composition & method & bond length [Å] \\
\hline
MgCO3 (magnesite, for C-O) & experiment & 1.3 \\
Cu(OH)Cl (α, monoclinic, shortest of several distances, for Cu-Cl) & experiment & 2.3 \\
LaCo(BO2)5 (mean in planar BO3 triangles, for B-O) & experiment & 1.4 \\
Na2Tl (oC48, for Tl-Tl) & experiment & 3.2 \\
CuBr2(NH3)2 (β, cubic, for Cu-Br) & experiment & 2.9 \\
KCu(CN)2 (P21/c, one of two inequivalent cyanide groups, for C-N) & experiment & 1.1 \\
Al2Si4O10(OH)2 (P-1, pyrophyllite, mean of four, Si1 site, for Si-O) & experiment & 1.6 \\
Mg2SiO4 (β (modified spinel), average silicon-oxygen distance, for Si-O) & experiment & 1.7 \\
Ce2C3 (I-43d, Pu2C3 type, for C-C) & experiment & 1.3 \\
Na2O (Fm-3m, fluorite type, for Na-O) & experiment & 2.4 \\
Pt3(NH3)6(OH)3(NO3)3 (P-1, for Pt-O) & experiment & 2 \\
SnWO4 (shortest of distorted octahedron, for W-O) & experiment & 1.8 \\
BaBr2 (for Ba-Br) & experiment & 3.4 \\
Na2Te (Fm-3m, antifluorite, for Na-Te) & experiment & 3.2 \\
Ar (Fm-3m, fcc, extrapolated to 0 K, for Ar-Ar, 0 K) & experiment & 3.8 \\
Pt (Fm-3m, fcc, for Pt-Pt, 700 K) & experiment & 2.8 \\
PCl5 (CsCl-type, ionic [PCl4]+[PCl6]-, in tetrahedral PCl4+ ions, for P-Cl) & experiment & 2 \\
K2Te (for K-Te) & experiment & 3.5 \\
CdTe (four-coordinate Cd, for Cd-Te) & experiment & 2.8 \\
B2S3 (P21/c, for B-S) & experiment & 1.8 \\
Ne (fcc, for Ne-Ne) & experiment & 3.1 \\
Se(SeCN)2 (Pnma, for Se-Se) & experiment & 2.3 \\
Cs2ZnCl4 (shortest of four bonds in distorted tetrahedron, for Zn-Cl) & experiment & 2.2 \\
TiSb (NiAs type, for Ti-Sb) & experiment & 2.8 \\
La0.7Pb0.3Fe0.5Ti0.5O3 (powder, orthorhombic perovskite, mean over mixed Fe/Ti site, for Fe-O) & experiment & 2 \\
LaB2C2 (P-42c, powder, tetragonal, for B-C) & experiment & 1.6 \\
Zr (P63/mmc, hcp, for Zr-Zr, 298 K) & experiment & 3.2 \\
K0.26WO3 (P63, hexagonal tungsten bronze, shortest W-O distance, for W-O) & experiment & 1.8 \\
VSe2O6 (equatorial bonds, for V-O) & experiment & 2 \\
AlSi2O5(OH) (P-1, pyrophyllite-1Tc, mean, for Si-O) & experiment & 1.6 \\
Cs2MnF5(H2O) (equatorial F, medium bond, for Mn-F) & experiment & 1.9 \\
PrBa2Cu3O7 (orthorhombic, Ba-O(1) bond, for Ba-O) & experiment & 2.8 \\